Task: give the experimental result for Al (regression of combined literature data, for H).
Answer: diffusion prefactor D0 0.42 cm²/s

Task: give the experimental result for InSb (low D0, Q 0.39 eV, for Co).
Answer: diffusion prefactor D0 2.7e-11 cm²/s